GaAs (rounded guide value) by measurement -> thermal conductivity 0.48 W/(cm K)
Ge (at high temperature, not room temperature) by measurement -> thermal conductivity 0.17 W/(cm K)
Mg by measurement -> thermal conductivity 1.4654 W/(cm K)
Al2SiO4F2 (topaz, natural Brazil topaz, some OH may replace F, along a, 314.8 K) by measurement -> thermal conductivity 0.185 W/(cm K)
Al2O3 (R-3c, ceramic, α, 99.9% pure, 3.96 g/cm3, grain size 1-6 um, 673 K) by measurement -> thermal conductivity 0.13 W/(cm K)
SiC (P63mc, 6H) by measurement -> thermal conductivity 3.8 W/(cm K)
Dy (polycrystal, provisional value, 373.2 K) by measurement -> thermal conductivity 0.108 W/(cm K)
Al6Si2O13 (ceramic, mullite, 373 K) by measurement -> thermal conductivity 0.06 W/(cm K)
Gd (provisional value, in the basal plane, 273.2 K) by measurement -> thermal conductivity 0.103 W/(cm K)
Al2O3 (listed as alumina, separately from sapphire, 194 K) by measurement -> thermal conductivity 0.46 W/(cm K)
Al2O3 (ruby, Cr-doped, along c) by measurement -> thermal conductivity 0.35 W/(cm K)
Ta (at least 99.9% pure, 800 K) by measurement -> thermal conductivity 0.594 W/(cm K)
ZnSb (electrical conductivity 556 S/cm, 298 K) by measurement -> thermal conductivity 0.03 W/(cm K)
CaO (ceramic, 91% dense (8.75% porosity), 341.2 K) by measurement -> thermal conductivity 0.123 W/(cm K)
ZnTe (solid near its melting point) by measurement -> thermal conductivity 0.02 W/(cm K)
Cu (99.999% pure, 4 K) by measurement -> thermal conductivity 70 W/(cm K)
MnO (Verneuil-grown, unannealed, 84 K) by measurement -> thermal conductivity 0.16 W/(cm K)
Pb (high-purity, 500 K) by measurement -> thermal conductivity 0.328 W/(cm K)
ZnSe (lattice part, 300 K) by measurement -> thermal conductivity 0.19 W/(cm K)
Te (hexagonal, 300 K) by measurement -> thermal conductivity 0.03 W/(cm K)
Al2SiO4F2 (topaz, natural Brazil topaz, some OH may replace F, along a, 357.4 K) by measurement -> thermal conductivity 0.165 W/(cm K)
Fe (purity at least 99.9%, 1 K) by measurement -> thermal conductivity 0.75 W/(cm K)
Mo (1800 K) by measurement -> thermal conductivity 0.94 W/(cm K)
Ge (high purity, after heating to melting point, 800 K) by measurement -> thermal conductivity 0.193 W/(cm K)